Q: What band gap has been measured for Ta2O5?
A: 4.0 eV.

Task: give the experimental result for TlPbI3 (indirect).
Answer: band gap 2.3 eV